Experimental results

MgAl2O4 (Fd-3m, polycrystal, spinel, 293 to 1273 K) by measurement -> linear thermal expansion coefficient 9 10⁻⁶/K
NaBr (Fm-3m, 300 K) by measurement -> linear thermal expansion coefficient 41.8 10⁻⁶/K